Y3Sc2Al3O12 is known to have a gap of approximately 6.0 eV. YMo6Se8 is a metal, with no gap.